[measured] ZrSiO4 (ceramic, zircon, 1673 K): thermal conductivity = 4 W/(m K)
[measured] ZrO2 (ceramic, 298 K): thermal conductivity = 1.5 W/(m K)
[measured] Lu (smoothed by polynomial fit, 200 K): thermal conductivity = 17.5 W/(m K)
[measured] Ti (highest-purity specimen, 600 K): thermal conductivity = 19 W/(m K)
[measured] ThO2 (600 K): thermal conductivity = 6 W/(m K)
[measured] Cu (nominal value, reference material for 230-850 K): thermal conductivity = 375 W/(m K)
[measured] Co (473 K): thermal conductivity = 77 W/(m K)
[measured] CuBr (298 K): thermal conductivity = 1.1 W/(m K)
[measured] Al2O3 (ceramic, alumina, 600 K): thermal conductivity = 16 W/(m K)
[measured] Cu0.824Zn0.176 (α, 291 K): thermal conductivity = 131 W/(m K)
[measured] Bi (544.6 K): thermal conductivity = 6.5 W/(m K)
[measured] SiO2 (quartz, in the basal plane, 273 K): thermal conductivity = 7.25 W/(m K)
[measured] Al2O3 (indicative value, 298 K): thermal conductivity = 20 W/(m K)
[measured] BeO (P63mc, wurtzite): thermal conductivity = 300 W/(m K)
[measured] KCl (sylvine, 195 K): thermal conductivity = 10.4 W/(m K)
[measured] K0.38Co4Sb12 (filled skutterudite, 298 K): thermal conductivity = 5.5 W/(m K)
[measured] U (1073 K): thermal conductivity = 46 W/(m K)
[measured] Sn0.74Pb0.20Ti0.06Se (polycrystal, n-type, perpendicular to pressing direction, 773 K): thermal conductivity = 0.58 W/(m K)
[measured] Al (573 K): thermal conductivity = 234 W/(m K)
[measured] SiO2 (amorphous, highest-purity specimen, 300 K): thermal conductivity = 1.34 W/(m K)
[measured] Cu (Fm-3m, fcc): thermal conductivity = 395.8 W/(m K)
[measured] Sn (300 K): thermal conductivity = 66.5 W/(m K)
[measured] Na0.015Sn0.985Se (polycrystal, p-type, parallel to pressing direction, 773 K): thermal conductivity = 0.33 W/(m K)
[measured] GaN (HVPE bulk, along c, 300 K): thermal conductivity = 251 W/(m K)
[measured] Ag (99.9% pure, 173 K): thermal conductivity = 419 W/(m K)
[measured] Mg2Al4Si5O18 (ceramic, cordierite, bulk density 2.3 g/cm3, 0-1% water absorption, 773 K): thermal conductivity = 2.3 W/(m K)
[measured] Rh (2000 K): thermal conductivity = 112 W/(m K)
[measured] MgAl2O4 (Fd-3m, spinel, artificial crystal, 341 K): thermal conductivity = 10.9 W/(m K)
[measured] Al2O3 (refractory material, 1473.2 K): thermal conductivity = 5.7 W/(m K)
[measured] C (Fd-3m, diamond, type IIa, nitrogen-free, 293 K): thermal conductivity = 2600 W/(m K)
[measured] Zn (273 K): thermal conductivity = 112.81 W/(m K)
[measured] B4C (ceramic, dense, fine-grained, typical value, 773 K): thermal conductivity = 21 W/(m K)